Experimental results

By experiment, one obtains for Zn4(PO4)2(OH)2(H2O)3 (P21/c, spencerite, calculated from X-ray cell) a density of 3.242 g/cm³.
By experiment, one obtains for NbP2 a density of 5.392 g/cm³.
Measurements on SiO2 (ceramic) yield a density of 2.63 g/cm³.
Measurements on Ag2Hg3 (moschellandsbergite, calculated from X-ray cell) yield a density of 13.41 g/cm³.
By experiment, one obtains for CaSnSi3O9(H2O)2 (stokesite) a density of 3.2 g/cm³.
Measurements on ZnO (pigment) yield a density of 5.6 g/cm³.
By experiment, one obtains for Mn2Al4Si5O18 (P6/mcc, indialite (beryl type), 298 K) a density of 2.706 g/cm³.
Measurements on (NH4)2Mn2(CrO4)3 (P213, langbeinite type) yield a density of 2.8 g/cm³.
Measurements on Fe3O4 (magnetite, from specific gravity) yield a density of 5.2 g/cm³.
Measurements on Tb3In5S12 (monoclinic) yield a density of 5.26 g/cm³.
By experiment, one obtains for Ag2CrO4 a density of 5.52 g/cm³.
Measurements on WBe22 (cubic, theoretical density) yield a density of 3.23 g/cm³.
Measurements on Be3Al2Si6O18 (beryl) yield a density of 2.72 g/cm³.
By experiment, one obtains for Be (wire, printed as specific gravity) a density of 1.85 g/cm³.
Measurements on PuP (Fm-3m, NaCl type) yield a density of 9.88 g/cm³.
Measurements on Al2SiO5 (P-1, kyanite) yield a density of 3.664 g/cm³.
By experiment, one obtains for Rh2O3 (rhombohedral Al2O3 type) a density of 8.2 g/cm³.
Measurements on BN (hexagonal) yield a density of 2.27 g/cm³.
Measurements on TiO (cubic, macroscopic density, quenched from 1000 C, vacancy-containing, 298 K) yield a density of 4.917 g/cm³.
By experiment, one obtains for La (Im-3m, bcc, 1160 K) a density of 5.987 g/cm³.
Measurements on Ac yield a density of 10.07 g/cm³.
By experiment, one obtains for PbSe (Fm-3m, NaCl type, 300 K) a density of 8.274 g/cm³.
Measurements on LiGaSiS4 (monoclinic, from X-ray cell) yield a density of 2.565 g/cm³.
Measurements on LiAlSi2O6 (C2/c, α-spodumene, calculated from X-ray cell) yield a density of 3.184 g/cm³.